Measured properties

composition & method & defect level below the conduction band [eV] \\
\hline
Si (for Au) & experiment & 0.83 \\
Si (double acceptor, -/2-, for Zn) & experiment & 0.55 \\
Si (double donor, deeper level, approximate, Czochralski Si after hydrogen plasma, for oxygen-related thermal double donor) & experiment & 0.15 \\
C (Fd-3m, diamond, donor, for N) & experiment & 1.6 \\
Si (approximate, charge transition disputed, for vacancy-arsenic pair) & experiment & 0.4 \\
GaP (F-43m, zincblende, deep acceptor, second level, for Cr) & experiment & 0.5 \\
Si (donor, negative-U, for oxygen-hydrogen (OH) complex) & experiment & 0.17 \\
InP (acceptor, Fe3+/Fe2+, for Fe) & experiment & 0.56 \\